Experimental results

By experiment, one obtains for Os (400 K) a linear thermal expansion coefficient of 4.9 10⁻⁶/K.

Measurements on Cr2O3 (R-3c, corundum) yield a linear thermal expansion coefficient of 8.6 10⁻⁶/K.

Measurements on B4C (rhombohedral, 298 to 1773 K) yield a linear thermal expansion coefficient of 6.02 10⁻⁶/K.

Measurements on SiC (cubic) yield a linear thermal expansion coefficient of 4.7 10⁻⁶/K.

By experiment, one obtains for Mo (273 to 772 K) a linear thermal expansion coefficient of 5.76 10⁻⁶/K.

Measurements on Ta (P-421m, film, β) yield a linear thermal expansion coefficient of 6 10⁻⁶/K.

Measurements on Cu (polycrystal, copper wire) yield a linear thermal expansion coefficient of 16.9 10⁻⁶/K.

Measurements on Au (mean coefficient up to T, 373 K) yield a linear thermal expansion coefficient of 13.9 10⁻⁶/K.

By experiment, one obtains for Be (along c, 573 K) a linear thermal expansion coefficient of 13.1 10⁻⁶/K.

By experiment, one obtains for BN (hexagonal, along c) a linear thermal expansion coefficient of 40 10⁻⁶/K.

Measurements on TbB4 (quasi-isotropic mean) yield a linear thermal expansion coefficient of 6.55 10⁻⁶/K.

By experiment, one obtains for SiO2 (amorphous, average of literature values, 1073 K) a linear thermal expansion coefficient of 0.47 10⁻⁶/K.

By experiment, one obtains for H2O (ice I, along c, 253 to 263 K) a linear thermal expansion coefficient of 63 10⁻⁶/K.

Measurements on CeC2 (I4/mmm, polycrystal, CaC2 type, 373 to 1173 K) yield a linear thermal expansion coefficient of 13.5 10⁻⁶/K.

By experiment, one obtains for Mo (bcc, 273 to 373 K) a linear thermal expansion coefficient of 4.8 10⁻⁶/K.

Measurements on LiAlSiO4 (polycrystal, beta-eucryptite, 293 to 1273 K) yield a linear thermal expansion coefficient of -6.4 10⁻⁶/K.

Measurements on GaAs (F-43m, zincblende) yield a linear thermal expansion coefficient of 6.4 10⁻⁶/K.

By experiment, one obtains for TiC (ceramic, mean up to the stated temperature) a linear thermal expansion coefficient of 7.7 10⁻⁶/K.

By experiment, one obtains for ZrW2O8 (film, cubic, on quartz, pulsed laser deposited, annealed, 293 to 873 K) a linear thermal expansion coefficient of -11.378 10⁻⁶/K.

Measurements on V (Im-3m, bcc, 293 K) yield a linear thermal expansion coefficient of 8.84 10⁻⁶/K.

By experiment, one obtains for ZnTe (sphalerite, 75 K) a linear thermal expansion coefficient of 2.94 10⁻⁶/K.

Measurements on Pb (approximate, 293 K) yield a linear thermal expansion coefficient of 29 10⁻⁶/K.

By experiment, one obtains for Ru (298 K) a linear thermal expansion coefficient of 6.4 10⁻⁶/K.

Measurements on HfC (NaCl type, 273 to 873 K) yield a linear thermal expansion coefficient of 6.6 10⁻⁶/K.

Measurements on Ho (in the basal plane, 100 K) yield a linear thermal expansion coefficient of 32 10⁻⁶/K.

Measurements on Hf (293 to 373 K) yield a linear thermal expansion coefficient of 6.6 10⁻⁶/K.

By experiment, one obtains for CaSiO3 (amorphous) a linear thermal expansion coefficient of 10.5 10⁻⁶/K.

Measurements on Al (fcc) yield a linear thermal expansion coefficient of 23.6 10⁻⁶/K.

By experiment, one obtains for Ir (Fm-3m, fcc, 293 K) a linear thermal expansion coefficient of 6.6 10⁻⁶/K.

Measurements on InN (P63mc, wurtzite, along c, 553 K) yield a linear thermal expansion coefficient of 3.8 10⁻⁶/K.

By experiment, one obtains for BeO (ceramic, purity >99.5%, 293 to 673 K) a linear thermal expansion coefficient of 8 10⁻⁶/K.

By experiment, one obtains for Pt0.826Rh0.174 (thermocouple alloy, 10 wt% Rh, 293 to 1073 K) a linear thermal expansion coefficient of 9 10⁻⁶/K.